Reported measurements

[experimental] Mg: elastic constant C12 = 26 GPa
[experimental] Na0.47Ca0.53Al1.53Si2.47O8 (plagioclase, twinned natural crystal, treated as monoclinic): elastic constant C12 = 51 GPa
[experimental] Cd: elastic constant C12 = 41 GPa
[experimental] Mg2SiO4 (Fd-3m, ringwoodite (γ)): elastic constant C12 = 114 GPa
[experimental] Cu0.9583Ga0.0417: elastic constant C12 = 121 GPa
[experimental] AlSb (F-43m, ZnS type, adiabatic): elastic constant C12 = 44 GPa
[experimental] Ca6Al2(SO4)3(OH)12(H2O)26 (ettringite): elastic constant C12 = 22 GPa
[experimental] Mo (bcc): elastic constant C12 = 173 GPa
[experimental] MgO (800 K): elastic constant C12 = 98 GPa
[experimental] W (297 K): elastic constant C12 = 204 GPa
[experimental] NH4H2PO4 (tetragonal): elastic constant C12 = 5.9 GPa
[experimental] CaF2 (fluorspar, 298 K): elastic constant C12 = 47 GPa
[experimental] KBr (300 K): elastic constant C12 = 5.8 GPa
[experimental] CaF2 (Fm-3m, fluorspar, 298 K): elastic constant C12 = 45 GPa
[experimental] LiF (Fm-3m, rock-salt, 293 K): elastic constant C12 = 42 GPa
[experimental] CdF2 (cubic): elastic constant C12 = 67 GPa
[experimental] Dy (hexagonal, 298 K): elastic constant C12 = 26 GPa
[experimental] AgBr (293 K): elastic constant C12 = 34 GPa
[experimental] SiC (hexagonal, 298 K): elastic constant C12 = 92 GPa
[experimental] Ne (solid, 4.7 K): elastic constant C12 = 0.97 GPa
[experimental] La2CuO4 (297 K): elastic constant C12 = 90 GPa
[experimental] NaBr (cubic, 300 K): elastic constant C12 = 10 GPa
[experimental] Y (P63/mmc, hcp, 300 K): elastic constant C12 = 28 GPa
[experimental] Ag0.987Cd0.013: elastic constant C12 = 92 GPa